The accepted value for the bandgap of LiGaGe₂Se₆ is approximately 2.64 eV.

What is the bandgap of CuGe₂P₃? It is about 0.9 eV.